Measured properties

Q: What ferroelectric Curie temperature has been measured for PbSc0.5Ta0.5O3 (ceramic, field-induced operation)?
A: 25 °C.

Q: What ferroelectric Curie temperature has been measured for Bi4Ti2.965(Cu0.3333Sb0.6667)0.035O12 (ceramic)?
A: 671 °C.